Laboratory data

compound	unit cell (measured)
B (γ, tP50, 298 K)	a = 8.756 Å, c = 5.078 Å
La0.8Sr0.2Fe0.9Ni0.1O3 (powder, orthorhombic perovskite, oxygen content 3-delta, delta not stated; calcined at 900 C)	a = 5.52 Å, b = 7.81 Å, c = 5.55 Å
Y2BaCuO5 (orthorhombic, after reduction and catalytic use)	a = 12.172 Å, b = 5.659 Å, c = 7.129 Å
N2H6Cl2 (Pa-3)	a = 7.87 Å
Pb2YSr2Cu3O8 (2123 structure, orthorhombic)	a = 5.4 Å, b = 5.4 Å, c = 15.7 Å
TbB6 (polycrystal)	a = 4.104 Å
S (α (orthorhombic), 293 K)	a = 10.437 Å, b = 12.846 Å, c = 24.37 Å
Y(OH)3 (hexagonal)	a = 6.245 Å, c = 3.53 Å
Hf2InC (211 MAX phase)	a = 3.3 Å, c = 14.73 Å
Ti (P63/mmc, α (hcp))	a = 2.955 Å, c = 4.684 Å
V4C3 (hexagonal)	a = 2.919 Å, c = 27.79 Å
Sm2.71S4 (I-43d, Th3P4 type)	a = 8.445 Å